Experiments find that PrNi3 (probably not fully saturated) has a saturation moment per atom of 0.393 μB.

Experiments find that Ca3Fe2(Fe1.5V1.5)O12 (Ia-3d, ceramic, garnet, extrapolated to 0 K, 0 K) has a saturation moment per atom of 0.115 μB.

Experiments find that Co2ZrSn (at 4.2 or 5 K) has a saturation moment per atom of 0.378 μB.

Experiments find that MnAs (0 K) has a saturation moment per atom of 1.7 μB.

Experiments find that Fe76Mn4Si5B15 (amorphous, per Fe atom, extrapolated to 0 K from 77 and 293 K, 0 K) has a saturation moment per atom of 1.54 μB.

Experiment gives Ti2FeRuRh4B2 (P4/mbm, at 7 T, 5 K) a saturation moment per atom of 0.31 μB.

Experiment gives Y6Fe23 (Fm-3m, Th6Mn23 type, bulk magnetization) a saturation moment per atom of 1.49 μB.

Experiment gives Co2ZrAl (Fm-3m, L2_1) a saturation moment per atom of 0.152 μB.